| composition | unit cell, measured |
|---|---|
| YbC2 (I4/mmm, CaC2 type, 297 K) | a = 3.63 Å, c = 6.101 Å |
| NiP (NiP type, annealed at 880 C, multiphase sample) | a = 6.051 Å |
| SrZn0.5W0.5O3 (perovskite, pseudocubic subcell, cube root of volume per formula unit) | a = 3.975 Å |
| La3Ni2Ga2 | a = 5.746 Å, b = 8.21 Å, c = 13.478 Å |
| CaCe2(CO3)3F2 (parisite-(Ce), hexagonal, pseudo-hexagonal cell) | a = 7.143 Å, c = 28.11 Å |
| (NH4)2Sr(PO3)4 (I-4, tetragonal) | a = 7.575 Å, c = 10.26 Å |
| Ge2Bi2Te5 (trigonal, 87 K) | a = 4.281 Å, c = 17.265 Å |
| LiIO3 | c = 5.172 Å |
| Ge (α, cF8, 298 K) | a = 5.657 Å |
| Na2B4O5(OH)4(H2O)8 (borax) | a = 11.879 Å, b = 10.644 Å, c = 12.201 Å |
| Fe2YH4 (Fd-3m, Cu2Mg type) | a = 7.84 Å |
| Cu3As (β-domeykite, hexagonal) | c = 7.33 Å |
| Nd3InS6 (La3InS6 type) | a = 16.87 Å, b = 13.9 Å, c = 4.04 Å |
| MnS (α, fcc) | a = 5.224 Å |
| BaFe12O19 (ceramic, M-type hexaferrite, sintered with 3 wt% Bi2O3 aid, 298 K) | a = 5.891 Å, c = 23.208 Å |
| K3Mn2F7 (I4/mmm, powder, Sr3Ti2O7 type) | c = 21.66 Å |